Reported measurements

When PbO2 (298 K) is measured, the density is 9.4 g/cm³. Researchers measured Pt (Fm-3m, fcc, 100 K) and found that its density is 21.555 g/cm³. When CaSiO3 (pseudowollastonite) is measured, the density is 2.9 g/cm³. When LiIO3 (P63, hexagonal) is measured, the density is 4.487 g/cm³. Researchers measured PbFe3(OH)6(SO4)(AsO4) (beudantite, printed as specific gravity) and found that its density is 4.3 g/cm³. Researchers measured UBi (tetragonal) and found that its density is 13.6 g/cm³. Researchers measured Fe7S8 (pyrrhotite, monoclinic, given as specific gravity) and found that its density is 4.69 g/cm³. When BeI2 (293 K) is measured, the density is 4.2 g/cm³. Researchers measured UBe13 and found that its density is 4.36 g/cm³. Researchers measured Zr3Si2 (P4/mbm, U3Si2 type) and found that its density is 5.88 g/cm³. Researchers measured As (α (crystalline), listed as specific gravity) and found that its density is 5.727 g/cm³. Researchers measured Ca(Fe0.5Sb0.5)O3 (perovskite-type) and found that its density is 5.007 g/cm³. When Nd2AlO3N (tetragonal, experimental, not X-ray) is measured, the density is 7.05 g/cm³. Researchers measured Cu0.903Zn0.097 (10 wt% Zn) and found that its density is 8.79 g/cm³. Researchers measured SiC (ceramic, commercial dense grade, nil apparent porosity) and found that its density is 3.21 g/cm³. When La (Im-3m, γ, bcc, high-temperature phase, actual measurement temperature unclear) is measured, the density is 5.962 g/cm³. When Ni0.903Sn0.097 (furnace-cooled from 1273 K, 293 K) is measured, the density is 8.89 g/cm³. When Cu2ZnGeSe4 (tetragonal, calculated from lattice parameters) is measured, the density is 5.54 g/cm³. Researchers measured Be (polycrystal, commercial wire) and found that its density is 1.85 g/cm³. Researchers measured La0.8Tb0.2NbO4 (powder, monoclinic, X-ray density) and found that its density is 6.058 g/cm³. Researchers measured B (powder, U(iv) (unknown crystal system), quenched from 100-150 kbar and 1500-1200 C) and found that its density is 2.49 g/cm³. Researchers measured Cr (I-43m, γ, α-Mn type, 293 K) and found that its density is 7.507 g/cm³. Researchers measured PuC (fcc) and found that its density is 13.6 g/cm³. Researchers measured Sr(Co0.33Nb0.67)O3 (perovskite-type) and found that its density is 5.615 g/cm³.